| formula | unit cell, experimental |
|---|---|
| Ti3AlN (orthorhombic, nitrogen-deficient, low-temperature form, approximate) | a = 3.065 Å, b = 10.748 Å, c = 8.455 Å |
| LiBaVF6 (LiBaCrF6 type) | a = 5.468 Å, b = 10.4 Å, c = 8.535 Å |
| La2CuO4 (distorted K2NiF4 type, pseudo-tetragonal cell) | a = 3.807 Å, c = 13.17 Å |
| Na (Fm-3m, A1, incomplete transformation by working at -253 C) | a = 5.35 Å |
| K0.67NbS2 (powder, α (or η), alkali content x approximately 2/3) | a = 3.345 Å, c = 16.22 Å |
| PbTe (298 K) | a = 6.462 Å |
| TlMnF3 (cubic perovskite) | a = 4.25 Å |
| PdTe2 (hexagonal) | a = 4.036 Å, c = 5.128 Å |
| Fe2O3 (maghemite, tetragonal) | a = 8.338 Å, c = 25.014 Å |
| Cd(OH)2 (P-3m1, brucite type) | a = 3.5 Å |
| NiO (Fm-3m, rock salt) | a = 4.14 Å |
| Hg0.8Ti0.2Ba2CaCu2O6.2 (1212) | a = 3.857 Å, c = 12.581 Å |
| CaGa (CrB type) | b = 11.935 Å, c = 4.196 Å |
| KFeO2 (cubic, high-cristobalite related) | a = 7.958 Å |
| FeCo2O4 (Fd-3m, spinel) | a = 8.25 Å |
| W2B (tetragonal) | a = 5.6 Å, c = 4.7 Å |
| Tl3PO4 (P63, hexagonal) | a = 8.355 Å, c = 5.112 Å |
| TiBr4 (Pa-3, cubic) | a = 11.258 Å |
| (NH4)3KNa2Fe2(SO4)3Cl5 (therasiaite) | a = 18.284 Å, b = 12.073 Å, c = 9.535 Å |
| NbOCl3 (tetragonal) | a = 10.87 Å, c = 3.96 Å |
| NaCl | a = 5.62 Å |
| CrB (orthorhombic) | b = 7.858 Å |
| Pu (ε, bcc) | a = 3.638 Å |
| Nb2SC0.4 (MAX phase) | a = 3.27 Å, c = 11.4 Å |
| YCoSn (TiNiSi type) | a = 7.208 Å, b = 4.499 Å, c = 7.503 Å |
| La2LiGe6 (La2AlGe6 type, mS36) | a = 8.36 Å, b = 8.86 Å, c = 10.854 Å |
| Gd3Fe28.246Mo0.754 (Nd3(Fe,Ti)29 type) | a = 10.592 Å, b = 8.529 Å, c = 9.689 Å |
| RhSn2 (low-temperature form, CoGe2 type, orthorhombic) | a = 6.332 Å, b = 6.332 Å, c = 11.99 Å |
| Cd(OH)1.33Br0.67 (CdI2 type) | a = 3.61 Å, c = 6.01 Å |
| Cd3Mg (P63/mmc, DO19) | a = 6.233 Å, c = 5.045 Å |
| Sr1.98Ce0.02SiO4 (α'-Sr2SiO4, nominal composition) | a = 7.066 Å, b = 5.666 Å, c = 9.738 Å |
| ZnTe (F-43m, zincblende) | a = 6.102 Å |